Measured properties

| composition | bond length [Å], measured |
|---|---|
| NaNO3 (for N-O) | 1.256 |
| KHSO4 (mercallite, mean of 9 K-O, first K site, for K-O) | 2.89 |